Reported measurements

formula, source, band gap [eV]
"GaN (F-43m, film, zinc blende, direct, undoped, optical absorption, 298 K)", measured, 3.2
"GaN (3C, direct, 298 K)", measured, 3.22
Te (helical chains), measured, 0.33
SiC (α (hexagonal)), measured, 3.1
"Ga0.69In0.31As (polycrystal, direct, n = 5e16 to 2.5e18 cm-3, photoconductivity, 300 K)", measured, 0.93
"Ga2Te3 (α, indirect forbidden, optical, 300 K)", measured, 0.94
"Si3N4 (amorphous, film, photoemission)", measured, 5.1
"ZnS (film, electrodeposited)", measured, 3.75
"CuInTe2 (I-42d, 1.1e+17 carriers per cm³, chalcopyrite, p-type, as-grown with slight In excess, optical absorption, 300 K)", measured, 0.94
"SnTe (size of gap, beyond band crossing in Pb-Sn-Te alloys, tunnel effect, 4.2 K)", measured, 0.3
"PbS (NaCl type, direct, at L)", measured, 0.28
"AlN (P63mc, wurtzite, approximate value)", measured, 6.2